Measured properties

- MgAl2O4 (Fd-3m, at 589 nm, spinel, natural): refractive index (measured) 1.717
- NaCa3(UO2)(SO4)(CO3)3F(H2O)10 (Cmmm, at 589 nm, schroeckingerite, synthetic, least principal value): refractive index (measured) 1.495
- CuCl2(H2O)2 (Pmna, at 589 nm, C45, middle principal value): refractive index (measured) 1.684
- Al2SiO5 (at 589 nm, sillimanite (fibrolite), least principal value): refractive index (measured) 1.66
- Al3(UO2)(PO4)3(OH)2(H2O)13 (P21/c, at 589 nm, moreauite, greatest principal value): refractive index (measured) 1.558
- Ca3Cr2Si3O12 (at 589 nm, uvarovite (garnet), cubic): refractive index (measured) 1.87
- Rb (at 454.6 nm): refractive index (measured) 0.137
- GdCl3(H2O)6 (at 589.3 nm, monoclinic, middle principal value): refractive index (measured) 1.58
- Mg2(UO2)(CO3)3(H2O)18 (P21/c, at 589 nm, bayleyite, middle principal value): refractive index (measured) 1.49
- InP (at 632.8 nm, 298 K): refractive index (measured) 3.521
- InSb (at 10600 nm, 4 K): refractive index (measured) 4
- PbU4O13(H2O)4 (Cmc21, at 589 nm, fourmarierite, greatest principal value): refractive index (measured) 1.89